Measured properties

| formula | melting point [°C], measured |
|---|---|
| AsI3 (hexagonal) | 146 |
| Pb5(VO4)3Cl | 990 |